Measured properties

compound, source, heat of fusion [kJ/mol]
H2S2O7, measured, 13.35
GaSe, measured, 38.9
Ga, measured, 5.59
Sn (white tin), measured, 7.2
Th (β), measured, 13.807
RbF (cubic), measured, 22.97
Ga2O3, measured, 92
FeBr2, measured, 54
Pd, measured, 16.7
"Xe (solid, at triple point)", measured, 2.3
CrF2, measured, 19
CuO, measured, 49
K2CrO4 (hexagonal), measured, 31.8
(KPO3)3, measured, 55.49
LiOH, measured, 20.9
K2CO3, measured, 27.6
Te, measured, 17.57
CaO, measured, 79.5
"Na (Im-3m, bcc, marked uncertain)", measured, 2.6
"Dy (P63/mmc, hcp)", measured, 10.782
Sb (rhombohedral), measured, 19.9
MnF2 (tetragonal), measured, 23
Th, measured, 13.81
Cd3As2, measured, 74.1